Reported measurements

- FeSiF6(H2O)6 (at 589 nm, in the basal plane): refractive index (measured) 1.4
- MgF2 (at 184.968 nm, along c, 294 K): refractive index (measured) 1.4
- Ag (at 700 nm): refractive index (measured) 0.075
- LiYF4 (I41/a, at 1000 nm, in the basal plane): refractive index (measured) 1.4
- Na2SO3 (at 589 nm, in the basal plane, 298 K): refractive index (measured) 1.6
- Ca4Al2(NO3)2(OH)12(H2O)4 (at 589 nm, along c): refractive index (measured) 1.5
- Ge (Fd-3m, at 4870 nm, diamond): refractive index (measured) 4
- SrSO4 (orthorhombic, single value listed): refractive index (measured) 1.6